Values from experiment

Cu (RRR=50, 160 K) by measurement -> thermal conductivity 406 W/(m K)
Al2O3 (ceramic, 99.5% purity, 293 K) by measurement -> thermal conductivity 32 W/(m K)
Fe (0.1% impurities, 273 K) by measurement -> thermal conductivity 74.4 W/(m K)
LuVO4 (I41/amd, zircon type, along c) by measurement -> thermal conductivity 9.77 W/(m K)
Os (hcp) by measurement -> thermal conductivity 86.2 W/(m K)
Bi2Te3 (film, 1.0 at% Ni-doped, electrodeposited, fine-grained) by measurement -> thermal conductivity 0.62 W/(m K)
Ta (bcc, room temperature or 0-100 C mean) by measurement -> thermal conductivity 55.2 W/(m K)
UN (293 K) by measurement -> thermal conductivity 16.9 W/(m K)
Zn (P63/mmc, hcp) by measurement -> thermal conductivity 119 W/(m K)
Sb2Te3 (film, total, magnetron sputtered film, 298 K) by measurement -> thermal conductivity 0.37 W/(m K)
Yb3Al5O12 (garnet, 300 K) by measurement -> thermal conductivity 6.9 W/(m K)
MgO (periclase, 1273 K) by measurement -> thermal conductivity 5.86 W/(m K)
ZrO2 (approximate value, 1773 K) by measurement -> thermal conductivity 2.5 W/(m K)
MoSi2 (ceramic, 1273 K) by measurement -> thermal conductivity 20 W/(m K)
Zr (400 K) by measurement -> thermal conductivity 22 W/(m K)
Si (n-type, bulk) by measurement -> thermal conductivity 145 W/(m K)
MgO (ceramic, sintered, 0% porosity, 1100 K) by measurement -> thermal conductivity 8 W/(m K)
Bi (173 K) by measurement -> thermal conductivity 12.2 W/(m K)
MgAl2O4 (ceramic, spinel, corrected to zero porosity, 1273 K) by measurement -> thermal conductivity 5.77 W/(m K)
Mo (477 K) by measurement -> thermal conductivity 125 W/(m K)
Ho (in the basal plane, 200 K) by measurement -> thermal conductivity 13 W/(m K)
CdGeAs2 (298 K) by measurement -> thermal conductivity 3.5 W/(m K)
Y3Al5O12 (Nd-doped) by measurement -> thermal conductivity 11.2 W/(m K)
ReSi1.75 (monoclinic, vacancy-ordered C11b derivative, twinned domains; axes of parent C11b lattice, along [001], 298 K) by measurement -> thermal conductivity 5.65 W/(m K)